As measured, CaF2 (Fm-3m, fluorite, F1u mode) is found to have a zone-centre LO phonon of 482 cm⁻¹.
Hg0.716Cd0.284Te (F-43m, film, zincblende, CdTe-like mode, 4.2 to 120 K) was studied experimentally, and its zone-centre LO phonon equals 156 cm⁻¹.
As measured, GaN (film, A1, along c) is found to have a zone-centre LO phonon of 734.5 cm⁻¹.
As measured, CdS0.27Se0.73 (E1, upper of two modes, in the basal plane) is found to have a zone-centre LO phonon of 286 cm⁻¹.
As measured, UO2 (1LO Raman band) is found to have a zone-centre LO phonon of 575 cm⁻¹.
CeO2 (F1u mode) was studied experimentally, and its zone-centre LO phonon equals 585 cm⁻¹.
As measured, InSb (substrate, 298 K) is found to have a zone-centre LO phonon of 190 cm⁻¹.
As measured, KI is found to have a zone-centre LO phonon of 138 cm⁻¹.
As measured, NaCl is found to have a zone-centre LO phonon of 270 cm⁻¹.
As measured, GaN (hexagonal, E1, in the basal plane, 298 K) is found to have a zone-centre LO phonon of 746 cm⁻¹.
CuI (F-43m, zincblende) was studied experimentally, and its zone-centre LO phonon equals 141 cm⁻¹.
As measured, AgCl (Fm-3m, NaCl type) is found to have a zone-centre LO phonon of 184 cm⁻¹.
As measured, CdS0.27Se0.73 (upper of two modes, polarization not determined) is found to have a zone-centre LO phonon of 283 cm⁻¹.
CdTe0.9Se0.1 (local mode of Se, not main mode, 293 K) was studied experimentally, and its zone-centre LO phonon equals 179 cm⁻¹.
ZnSe (F-43m, zincblende, 80 K) was studied experimentally, and its zone-centre LO phonon equals 257 cm⁻¹.
As measured, MnO (Fm-3m, rocksalt, 298 K) is found to have a zone-centre LO phonon of 552 cm⁻¹.
As measured, CdS (P63mc, wurtzite, A1) is found to have a zone-centre LO phonon of 306 cm⁻¹.
InAs was studied experimentally, and its zone-centre LO phonon equals 243.3 cm⁻¹.
As measured, Al0.44Ga0.56As (AlAs-like mode) is found to have a zone-centre LO phonon of 385.4 cm⁻¹.
Sn (α, 300 K) was studied experimentally, and its zone-centre LO phonon equals 197 cm⁻¹.
As measured, ZnO (P63mc, wurtzite, A1 (E parallel to c)) is found to have a zone-centre LO phonon of 574 cm⁻¹.
As measured, NaI (Fm-3m, NaCl type) is found to have a zone-centre LO phonon of 176 cm⁻¹.
GaAs (F-43m, zincblende, undoped, high-resistivity, 298 K) was studied experimentally, and its zone-centre LO phonon equals 292.77 cm⁻¹.
As measured, RbI (at 5 K or lower, 5 K) is found to have a zone-centre LO phonon of 105.5 cm⁻¹.
As measured, KI (Fm-3m, NaCl type) is found to have a zone-centre LO phonon of 139 cm⁻¹.
As measured, SiC (P63mc, α, wurtzite, E1) is found to have a zone-centre LO phonon of 970 cm⁻¹.
As measured, SiC (P63mc, wurtzite, E1, in the basal plane, 298 K) is found to have a zone-centre LO phonon of 962 cm⁻¹.
AlSb (zincblende) was studied experimentally, and its zone-centre LO phonon equals 340 cm⁻¹.
As measured, RbI (at 77 or 295 K) is found to have a zone-centre LO phonon of 106 cm⁻¹.
AlN (P63mc, A1, 77 K) was studied experimentally, and its zone-centre LO phonon equals 897 cm⁻¹.
Si (Fd-3m, diamond, unstrained, 298 K) was studied experimentally, and its zone-centre LO phonon equals 520.7 cm⁻¹.
As measured, ZnO (P63mc, wurtzite, A1) is found to have a zone-centre LO phonon of 574 cm⁻¹.